Laboratory data

When CoSO4(H2O)7 (monoclinic, unique axis along z) is measured, the elastic constant C11 is 34 GPa. When KH2AsO4 (KDP type) is measured, the elastic constant C11 is 65 GPa. When Al (cubic, 298 K) is measured, the elastic constant C11 is 108 GPa. Researchers measured Li (78 K) and found that its elastic constant C11 is 15 GPa. Researchers measured MgSiO3 (perovskite, adiabatic, 298 K) and found that its elastic constant C11 is 482 GPa. Researchers measured Ne (Fm-3m, fcc, adiabatic, low temperature) and found that its elastic constant C11 is 1.8 GPa. When Zr0.85Y0.15O1.925 (cubic fluorite, 298 K) is measured, the elastic constant C11 is 402 GPa. Researchers measured MgO (296 K) and found that its elastic constant C11 is 296 GPa. Researchers measured ZnS (cubic, adiabatic, 298 K) and found that its elastic constant C11 is 98 GPa. When Cd is measured, the elastic constant C11 is 110 GPa. When GaAs (F-43m, zincblende) is measured, the elastic constant C11 is 122 GPa. Researchers measured Kr (Fm-3m, fcc, adiabatic, low temperature) and found that its elastic constant C11 is 5.1 GPa.